Measured properties

| composition | activation energy of diffusion [kcal/mol], measured |
|---|---|
| Pd0.95Cu0.05 (for T) | 5.5 |
| Ni0.789Co0.211 (for Ni, 1439 to 1683 K) | 62.6 |
| U (polycrystal, γ, for Fe, 1060 to 1263 K) | 12 |
| Mo0.02U0.98 (γ, interdiffusion, for Mo, 1123 to 1323 K) | 47.5 |